Measured properties

According to lab measurements, (NH4)4(UO2)(CO3)3(H2O)2 (monoclinic, specific gravity) has a density of 2.773 g/cm³.
In the laboratory, Ni2(CO3)(OH)2(H2O) (otwayite, calculated from X-ray cell) shows a density of 3.346 g/cm³.
In the laboratory, SiO2 (low cristobalite, tetragonal) shows a density of 2.33 g/cm³.
In the laboratory, LiNi0.8Co0.15Al0.05O2 (R-3m, α-NaFeO2 type, theoretical (fully dense) value) shows a density of 4.8 g/cm³.
In the laboratory, Pb2(UO2)(CO3)3 (widenmannite, calculated from X-ray cell) shows a density of 6.89 g/cm³.
According to lab measurements, Pb5(AsO4)3Cl (mimetesite) has a density of 7.28 g/cm³.
According to lab measurements, Cu0.706Zn0.294 (polycrystal, nominal 70Cu-30Zn brass, taken as weight percent, approximate, 298 K) has a density of 8.53 g/cm³.
In the laboratory, RuS2 (Pa-3, laurite, calculated from X-ray cell) shows a density of 6.211 g/cm³.
In the laboratory, NaAlSi2O6 (jadeite, printed as specific gravity) shows a density of 3.33 g/cm³.
In the laboratory, Y2Fe14B (tetragonal) shows a density of 7 g/cm³.
According to lab measurements, AlO(OH) (Cmcm, boehmite, from unit cell) has a density of 3.075 g/cm³.
According to lab measurements, CdTb2S4 (I-43d, Th3P4 type, calculated from X-ray cell) has a density of 5.89 g/cm³.
According to lab measurements, TiFe0.9Mn0.1 has a density of 6.5 g/cm³.
In the laboratory, Na8Si46 (Pm-3n, powder, type I clathrate, X-ray density from lattice constant) shows a density of 2.316 g/cm³.
According to lab measurements, CdHg3Cl2(SCN)6 (rhombohedral) has a density of 3.47 g/cm³.
According to lab measurements, Ni0.939Si0.061 (293 K) has a density of 8.6 g/cm³.